{"formula": "ScN (cubic, theoretical (fully dense) density)", "source": "measured", "density [g/cm³]": 4.21}
{"formula": "NdBr3 (given as specific gravity)", "source": "measured", "density [g/cm³]": 5.35}